CuSeTe is a metal (Eg = 0 eV). CuTh2 is a metal (Eg = 0 eV). For CuBi2O4, the gap is 1.75 eV. With a gap of about 1.22 eV, CuIn2Se3.5 is a semiconductor.